Measured properties

composition, source, refractive index
"ZnCO3 (at 589 nm, smithsonite, along c)", lab-measured, 1.623
"Al2O3 (film, at 550 nm, sputtered film)", lab-measured, 1.63